Values from experiment

| compound | unit cell, lab-measured |
|---|---|
| ZrSi2 (C49) | a = 3.721 Å, b = 14.68 Å, c = 3.683 Å |
| CsClO4 (HO5 type (cubic), 513 K) | a = 7.97 Å |